composition	resistivity (measured) [μΩ cm]
La4Ni3O10 (total electrical conductivity, 973 K)	10600
Lu (P63/mmc, hcp, 298 K)	59
In (polycrystal, 298 K)	9.06
Li (293 K)	8.54
Pb (ideally pure, 150 K)	10.2
Ag (298 K)	1.56
Au4Al	37.5
Mg0.955Al0.045 (polycrystal, 350 K)	14.3
K (conductivity, 328 K)	8.4
Cu (polycrystal, annealed, 293 K)	1.68
Zn2Mg (298 K)	26.6
Cu (typical value)	1.72
Cu (annealed copper, IACS standard conductivity)	1.72
Fe (Im-3m, bcc, 273 K)	8.6
Fe0.513Co0.487	7
Rb (Im-3m, bcc)	12.1
WC (P-6m2, WC type)	19.2
Ca (Fm-3m, fcc, 295 K)	3.6
MgZn5 (polycrystal, electrical conductivity, deformed sample, 313 K)	23.697
NiTi (martensite, approximate value)	70
Cu (approximate value, 273 K)	1.54
Au (electrical conductivity, high purity, 293 K)	2.2
Pb (pressed, 288 K)	20
Cu0.89Al0.11 (polycrystal, 400 K)	10.7
Nb (Im-3m, bcc)	15.1
Sb (291 K)	40.3
Ho (polycrystal, 77 K)	36
Cu (ideally pure, 200 K)	1.06
Ce (293 K)	85.4
Fe81B13Si4C2 (amorphous)	125
Sn (film, metal coating)	11.5
As (ideal, residual resistivity subtracted, 273 K)	26